K0.5Na0.5NbO3 (ceramic, undoped) was studied experimentally, and its piezoelectric coefficient d33 equals 80 pC/N.
Bi0.48Na0.48Ba0.04Ti0.96Zr0.04O3 (ceramic, poled, static) was studied experimentally, and its piezoelectric coefficient d33 equals 112 pC/N.
As measured, Bi0.48Na0.44K0.04Ba0.04TiO3 is found to have a piezoelectric coefficient d33 of 135 pC/N.
As measured, Pb0.85Ca0.11Sr0.04Ti0.96Fe0.04O3 (ceramic, poled at 6 kV/mm) is found to have a piezoelectric coefficient d33 of 98 pC/N.
(Bi0.5Na0.5)0.94Ba0.06TiO3 (ceramic, perovskite, poled ceramic) was studied experimentally, and its piezoelectric coefficient d33 equals 117 pC/N.
As measured, Bi0.37135Pb0.625475Sc0.365Ti0.62865Zn0.00635O3 (ceramic, perovskite) is found to have a piezoelectric coefficient d33 of 495 pC/N.
As measured, PbTi0.343Zr0.5684V0.0686Cd0.01W0.01O3 (ceramic, poled) is found to have a piezoelectric coefficient d33 of 310 pC/N.
As measured, ZnO (ceramic) is found to have a piezoelectric coefficient d33 of 9.2 pC/N.